Measured properties

compound & method & Poisson's ratio \\
\hline
TiB2 & experiment & 0.12 \\
SiO2 (amorphous, fused silica, 298 K) & experiment & 0.18 \\
Ge (Fd-3m, diamond, 300 K) & experiment & 0.27 \\
Bi2O2Se & experiment & 0.36 \\
Ge28Sb12Se60 (amorphous) & experiment & 0.26 \\
Ti (polycrystal, typical value, isotropic, 298 K) & experiment & 0.31 \\
Si3N4 (ceramic, β, pressureless sintered, with sintering additives, not fully dense single phase, 298 K) & experiment & 0.28 \\
Cu (120 K) & experiment & 0.34 \\
Cu (approximate value) & experiment & 0.32 \\
Cu12Sb4S13 (tetrahedrite, synthetic) & experiment & 0.34 \\
C (cubic, quasi-isotropic, 298 K) & experiment & 0.07 \\
Si (298 K) & experiment & 0.27 \\
BaTiO3 (ceramic, ceramic of density 5500 kg/m3, 293 K) & experiment & 0.28 \\
MgO (Fm-3m, rock salt, Hill average of single-crystal elastic constants, 298 K) & experiment & 0.18 \\
Mo (Im-3m, bcc) & experiment & 0.29 \\
Co (polycrystal, derived from measured elastic moduli) & experiment & 0.31 \\
PbI2 (P-3m1, CdI2 type, Hill average from single-crystal constants, 298 K) & experiment & 0.31 \\
Si (between [110] and [-110], along [110], 296 K) & experiment & 0.064 \\
KCl (polycrystal, cubic, 293 K) & experiment & 0.27 \\
TaC0.99 (Fm-3m, polycrystal, B1, 298 K) & experiment & 0.21 \\
Ni (polycrystal, approximate, at constant B) & experiment & 0.3 \\
Sm0.20Y0.80S (Fm-3m, NaCl type, transverse strain along [001], along [110]) & experiment & 0.019 \\
GeO2 (amorphous) & experiment & 0.21 \\
TiFe1.33Sb (polycrystal, half-Heusler, hot-pressed) & experiment & 0.25 \\
Pd80P20 (amorphous) & experiment & 0.42 \\
Mg (P63/mmc, hcp, 298 K) & experiment & 0.28 \\
V (Im-3m, bcc, commercial purity) & experiment & 0.35 \\
TiO2 (P42/mnm, rutile, isotropic average) & experiment & 0.27 \\
YBa2Cu3O6.91 & experiment & 0.25 \\
Ni (commercially pure, 99.5% Ni) & experiment & 0.31 \\
Ti (polycrystal, 298 K) & experiment & 0.36 \\
Y & experiment & 0.27 \\